{"formula": "Au0.504Ag0.496 (approximate value, 373 K)", "source": "measured", "thermal conductivity [W/(m K)]": 89}
{"formula": "Bi (293 K)", "source": "measured", "thermal conductivity [W/(m K)]": 8.4}